formula	refractive index (lab-measured)
CuSO4(H2O)5 (P-1, at 589 nm, chalcanthite, middle principal value)	1.539
SiO2 (at 546 nm, quartz, in the basal plane, 273 K)	1.5467
Li4SiO4 (at 589 nm, greatest principal value)	1.614
SiC (moissanite)	2.67
KTaO3 (at 633 nm, cubic, 47 K)	2.24
NH4H2PO4 (I-42d, at 589 nm, biphosphammite, along c)	1.48
ZnS (at 450 nm, uniaxial crystal, along c)	2.477
Ca1.08Ce0.92Al0.72Fe2.17Mn0.07Ti0.14Si2.94O12(OH) (at 589 nm, epidote, natural, least principal value)	1.825
Au (film, at 1500 nm, indicative, varies with preparation)	0.36
SiO2 (amorphous, film, thermal oxide grown in dry oxygen)	1.463
FeSO4(H2O)7 (P21/c, at 589 nm, melanterite, least principal value)	1.4713
KAlSi3O8 (at 589 nm, adularia, natural, 92.8 mol% Or, 6.6% Ab, least principal value)	1.519
ZnSe (at 500 nm)	2.7
In (at 420 nm, 298 K)	0.65
CaTh(PO4)2 (P21/c, at 589 nm, lingaitukuang (brabantite), monazite type, natural mineral with minor rare earths, U and Si, least principal value)	1.691
MgCO3(H2O)5 (P21/c, at 589 nm, lansfordite, middle principal value)	1.4755
Rh (at 633 nm)	2.152
PbF2 (Fm-3m, at 300 nm, fluorite)	1.9366
Ce(NO3)3(H2O)4 (at 589 nm, least principal value)	1.526
CsH2AsO4 (at 532.1 nm, in the basal plane, 298 K)	1.5733
MnCO3 (R-3c, at 589 nm, rhodochrosite, along c)	1.596
InP (at 5000 nm)	3.04
Ag3AsS3 (R3c, at 4620 nm, proustite, along c, 293 K)	2.5178
KEr(SO4)2(H2O)3.5 (at 589 nm, least principal value)	1.538
Mn7Si3O12(OH)2 (P21/c, at 589 nm, leucophoenicite, middle principal value)	1.771
BaCe(CO3)2F (R-3m, at 589 nm, huanghoite, along c)	1.603
Yb3Si2O7 (at 589 nm, greatest principal value)	1.78
LiBr (at 750 nm, cubic)	1.781
KAl(SO4)2(H2O)11 (C2/c, at 589 nm, kalinite, middle principal value)	1.452
Be3Al2Si6O18 (P6/mcc, at 589 nm, beryl, natural pale green beryl, minor Fe, Mg, Na and water, along c)	1.572
RbH2PO4 (at 532 nm, along c, 293 K)	1.48
ZnS (at 10000 nm)	2.25